Values from experiment

composition, source, unit cell
"CaSO4(H2O)0.5 (powder, bassanite, monoclinic I2, pseudo-orthorhombic cell, axes with b near 6.9 A)", lab-measured, "a = 12.06 Å, b = 6.93 Å, c = 12.66 Å"
HfP (hexagonal), lab-measured, "a = 3.65 Å, c = 12.37 Å"
"NiSb (P63/mmc, breithauptite, niccolite type, 298 K)", lab-measured, "a = 3.94 Å, c = 5.16 Å"
SiC (cubic), lab-measured, a = 4.36 Å
Na2CoPO4F (orthorhombic), lab-measured, "a = 5.25 Å, b = 13.79 Å, c = 11.69 Å"
Er6MnSi2S14 (hexagonal structure), lab-measured, "a = 9.74 Å, c = 5.64 Å"
"Zn0.97Ti0.03O (P63mc, powder, wurtzite)", lab-measured, c = 5.21 Å
RbSH (B22), lab-measured, "a = 5.17 Å, c = 10.3 Å"
"Ni0.546Fe0.154Rh0.3 (Fm-3m, polycrystal, fcc)", lab-measured, a = 3.64 Å
Fe (α), lab-measured, a = 2.87 Å
Yb (fcc), lab-measured, a = 5.49 Å
"FeSi (P213, B20, 298 K)", lab-measured, a = 4.49 Å